Values from experiment

| formula | melting point [°C], lab-measured |
|---|---|
| Rb2O | 505 |
| K3Ga3Ge7Se20 (monoclinic, congruent) | 742 |
| Lu2O3 | 2470 |
| K2SO4 | 1078 |
| Tc2O7 | 119.5 |
| LaAl2 (congruent) | 1422 |
| N2H5Br (solid) | 84 |
| HAuBr4(H2O)5 | 27 |
| NaAl(SO4)2(H2O)12 (approximate) | 60 |
| TeI4 (orthorhombic) | 280 |
| NaI (Fm-3m) | 661.8 |
| PbZrO3 (incongruent) | 1570 |
| Fe3Zn10 (incongruent (peritectic)) | 783 |
| Na7U6F31 | 718 |
| CdGa3MnS7 (tetragonal) | 1007 |
| Nb5Si3 (high-temperature phase) | 2520 |